Experimental results

In the laboratory, ZnO (bulk, strain-free) shows a unit cell of c = 5.21 Å.

According to lab measurements, LaTiO2N (triclinic perovskite) has a unit cell of a = 5.61 Å, b = 7.87 Å, c = 5.58 Å.

According to lab measurements, UCu4Au (F-43m, AuBe5 type, annealed 8 days at 727 C) has a unit cell of a = 7.08 Å.

In the laboratory, Pd2Zn (orthorhombic) shows a unit cell of a = 5.35 Å, b = 7.65 Å, c = 4.14 Å.